Experimental results

La (β (cubic)) | experimental | density 6.2 g/cm³
LiSr4(BN2)3 (cubic) | experimental | density 3.8 g/cm³
NiSi | experimental | density 5.9 g/cm³
SiC (ceramic, indicative value, varies with processing and porosity) | experimental | density 3.2 g/cm³
PbS (Fm-3m, halite) | experimental | density 7.6 g/cm³
BiAsO4 (P21/c, rooseveltite, monazite type, from X-ray cell) | experimental | density 7.2 g/cm³
Zn3(AsO4)2(H2O)8 (koettigite) | experimental | density 3.3 g/cm³
Cr4B (orthorhombic) | experimental | density 6.3 g/cm³